Experiment gives SiO2 (α-quartz) a unit cell of a = 4.9 Å, c = 5.39 Å. Experiment gives Nb3B4 a unit cell of a = 3.305 Å, b = 14.08 Å, c = 3.137 Å.